Ag2S (298 K) | experimental | standard entropy 146 J/(mol K)
AsI3 (298 K) | experimental | standard entropy 205 J/(mol K)